In the laboratory, AgI (α, for Ag, 423 to 523 K) shows an interstitial migration energy of 0.14 eV. According to lab measurements, MnF2 (for F, along c) has an interstitial migration energy of 0.88 eV. According to lab measurements, Cu (for Cu) has an interstitial migration energy of 0.12 eV. According to lab measurements, AgI (for Ag, along c) has an interstitial migration energy of 0.62 eV.